Values from experiment

composition	band gap (lab-measured) [eV]
CdTe (F-43m, sphalerite, at Γ)	1.5
ZnSb (orthorhombic, 0 K)	0.56
Pb9As4S15 (gratonite)	1.6
CdTe (F-43m, zincblende, approximate, one value stated for both CdTe and GaAs)	1.43